In the laboratory, NaFe(SO4)2(H2O)6 (at 589 nm, amarillite, middle principal value) shows a refractive index of 1.6.

According to lab measurements, MgF2 (typical value, along c) has a refractive index of 1.4.

According to lab measurements, KNbO3 (at 632.8 nm, orthorhombic mm2, greatest principal value) has a refractive index of 2.3.

In the laboratory, Ba(UO2)2(PO4)2(H2O)10 (P4/nnc, at 589 nm, uranocircite II, greatest principal value) shows a refractive index of 1.6.

In the laboratory, FeO (at 589 nm, wüstite, unsubstituted end member) shows a refractive index of 2.3.

In the laboratory, Cs2Th(NO3)6 (at 589 nm, middle principal value) shows a refractive index of 1.6.

In the laboratory, Ca2B6O11(H2O)5 (at 656 nm, colemanite, greatest principal value) shows a refractive index of 1.6.

In the laboratory, Be3Al2Si6O18 (P6/mcc, at 589 nm, beryl, natural, most common value, in the basal plane) shows a refractive index of 1.6.